Measured properties

formula & method & density [g/cm³] \\
\hline
KMnF3 (perovskite) & experiment & 3.4 \\
NaBrO3 (298 K) & experiment & 3.3 \\
Y2Pb3Sn3S12 (orthorhombic, calculated from X-ray cell) & experiment & 5.7 \\
Sr(NO3)2(H2O)4 & experiment & 2.2 \\
Cr3B4 (Immm, D7b, orthorhombic, calculated from the unit cell) & experiment & 5.8 \\
Cu2GeS3 (diamond type) & experiment & 4.4 \\
Mo6Se8 (rhombohedral Chevrel phase) & experiment & 6.8 \\
CuAl6(PO4)4(OH)8(H2O)4 (turquoise, specific gravity of mineral) & experiment & 2.7 \\
Rb2S5 & experiment & 2.7 \\
Cu (cast pure copper) & experiment & 8.9 \\
Ce (298 K) & experiment & 6.8 \\
Y3Al5O12 (garnet, Ce-doped) & experiment & 4.5 \\
Sr10(PO4)6F2 (hexagonal, directly measured) & experiment & 4.1 \\
NH2SO3H & experiment & 2.1 \\
NbCr2 & experiment & 7.7 \\
U (P42/mnm, β, theoretical density from lattice constants, 993 K) & experiment & 18 \\